| composition | elastic constant C33 [GPa], experimental |
|---|---|
| Pr (300 K) | 57 |
| SiO2 (α quartz) | 106 |
| Pb5(GeO4)(VO4)2 (hexagonal, 293 K) | 84 |
| ZnS (P63mc, wurtzite, 298 K) | 138 |
| Dy (P63/mmc, hcp, 298 K) | 79 |
| Hf | 197 |
| TiB2 (P6/mmm, hexagonal) | 432 |
| Sb (adiabatic, 298 K) | 43 |
| Co2SiO4 (olivine, 298 K) | 234 |
| Li2B4O7 (298 K) | 54 |
| ZnS (hexagonal, 298 K) | 140 |
| Cs2SO4 (orthorhombic, 293 K) | 38 |
| Hg (solid, 83 K) | 50 |
| CaCO3 (calcite) | 80 |
| Re (hexagonal, 298 K) | 683 |
| GdAlO3 (orthorhombic perovskite, orthorhombic axes, Pbnm setting) | 343 |
| SiO2 (β, 873 K) | 110 |
| CaSO4(H2O)2 (gypsum, 298 K) | 50 |
| KAl3Si3O10(OH)2 (muscovite) | 55 |
| SiO2 (α-quartz, isothermal, constant field, 298 K) | 106 |
| AlN (film, along c) | 395 |
| PbZr0.52Ti0.48O3 (ceramic, poled ceramic, constant field) | 98 |
| U (α, adiabatic, 298 K) | 267 |
| SiO2 (α-quartz, just below alpha-beta transition, 843 K) | 80 |
| Be3Al2Si6O18 (beryl, 298 K) | 283 |